Values from experiment

According to lab measurements, K3Fe(CN)6 (2p3/2, for Fe) has a core-level binding energy of 710 eV.